Reported measurements

According to lab measurements, Zn has a superconducting temperature of 0.85 K.

In the laboratory, YBa2Cu4O8 (optimal stoichiometry) shows a superconducting temperature of 81 K.

According to lab measurements, Tm1.2Mo6S8 (hR15) has a superconducting temperature of 2.1 K.

According to lab measurements, Ni3CuN has a superconducting temperature of 3.1 K.

In the laboratory, Bi2Sr2CaCu2O8 (Bi-2212, approximate, nominal oxygen content) shows a superconducting temperature of 90 K.

In the laboratory, Nb0.367Ti0.633 (Cu-free alloy, cold-worked) shows a superconducting temperature of 9.1 K.

According to lab measurements, NbB (orthorhombic) has a superconducting temperature of 8.2 K.

In the laboratory, Al shows a superconducting temperature of 1.2 K.